| Material | Bandgap (eV) |
|---|---|
| YGa₂ | 0 |
| GaP | 2.26 |